Measured properties

[experimental] Ca2SnAl2Si6O18(OH)2(H2O)2 (P21/c, eakerite, calculated from X-ray cell): density = 2.931 g/cm³